Reported measurements

[experimental] Yb2GeS4 (monoclinic): unit cell = a = 6.632 Å, b = 8.128 Å, c = 6.593 Å
[experimental] La0.7Pb0.3Fe0.5Ti0.5O3 (powder, orthorhombic perovskite): unit cell = a = 5.578 Å, b = 7.86 Å, c = 5.554 Å
[experimental] NdPt4Ge12 (Im-3, filled skutterudite): unit cell = a = 8.607 Å
[experimental] NaFe3Al6B3Si6O27(OH)4 (schorl, tourmaline): unit cell = a = 16.032 Å, c = 7.149 Å
[experimental] ZrSiTe (tetragonal): unit cell = c = 9.508 Å
[experimental] Fe2TmH2.90 (cubic): unit cell = a = 7.717 Å
[experimental] Cd(ClO4)2(H2O)6 (H4_11 type): unit cell = c = 5.31 Å
[experimental] BaZrO3 (Pm-3m, powder, cubic perovskite, undoped): unit cell = a = 4.195 Å
[experimental] SbNbO4 (long axis taken as b): unit cell = a = 5.561 Å, b = 11.81 Å, c = 4.939 Å
[experimental] Ho0.4Gd0.6Al2: unit cell = a = 7.87 Å
[experimental] Cs2NaHoBr6 (Fm-3m, elpasolite (cubic K2NaAlF6 type)): unit cell = a = 11.293 Å
[experimental] C60 (Fm-3m, fcc, 270 K): unit cell = a = 14.154 Å
[experimental] Pd5Bi3 (P63/mmc, B8_1 (NiAs type)): unit cell = a = 4.48 Å, c = 5.86 Å
[experimental] ThWB4 (monoclinic cell): unit cell = a = 12.25 Å, b = 3.75 Å, c = 6.14 Å
[experimental] PbFe0.8Mn0.2(VO4)(OH) (čechite): unit cell = a = 9.435 Å, b = 7.605 Å, c = 6.099 Å
[experimental] SiC (P63mc, 2H, 300 K): unit cell = c = 5.048 Å